## Ge (Fd-3m, diamond cubic, 298 K)
Experimental results
density: 5.3243 g/cm³

## Mg3Si4O10(OH)2 (talc)
Experimental results
density: 2.788 g/cm³

## SnO2 (298 K)
Experimental results
density: 6.95 g/cm³

## KIO3 (298 K)
Experimental results
density: 3.89 g/cm³

## Pu (γ)
Experimental results
density: 17.02 g/cm³

## NaAlSi3O8 (low albite, natural, 98.2% Ab)
Experimental results
density: 2.625 g/cm³

## Ag2Te (P21/c, hessite, calculated from X-ray cell)
Experimental results
density: 8.4 g/cm³

## Nd2O3 (293 K)
Experimental results
density: 7.24 g/cm³

## LiAlSi2O6 (spodumene, specific gravity of mineral)
Experimental results
density: 3.15 g/cm³

## CaCuSi4O10 (P4/ncc, cuprorivaite, calculated from X-ray cell)
Experimental results
density: 3.09 g/cm³

## LuMn2O5 (Pbam)
Experimental results
density: 7.05 g/cm³

## Rb2KMoO3F3 (298 K)
Experimental results
density: 3.81 g/cm³

## CdLa2O2Se2 (tetragonal, calculated from lattice parameters)
Experimental results
density: 6.256 g/cm³

## KAlSi3O8 (orthoclase, natural mineral, specific gravity)
Experimental results
density: 2.52 g/cm³

## Bi4Cu4S9 (Pnma, X-ray density)
Experimental results
density: 6.238 g/cm³

## Ho (listed as specific gravity)
Experimental results
density: 8.781 g/cm³

## Ca3Fe2(SiO4)3 (Ia-3d, andradite, printed as specific gravity)
Experimental results
density: 3.8 g/cm³

## CdS (P63mc, greenockite, calculated from cell)
Experimental results
density: 4.824 g/cm³

## FePO4 (Cmcm, powder, ε, orthorhombic CrVO4 type)
Experimental results
density: 3.84 g/cm³

## Na2(Al2Si3)O10(H2O)2 (Fdd2, natrolite)
Experimental results
density: 2.3 g/cm³

## FeTiO3 (298 K)
Experimental results
density: 4.75 g/cm³

## TiO2 (Pbca, brookite)
Experimental results
density: 4.065 g/cm³

## Al2SiO5 (sillimanite)
Experimental results
density: 3.179 g/cm³

## ZrO2 (cubic, high-temperature phase)
Experimental results
density: 6.27 g/cm³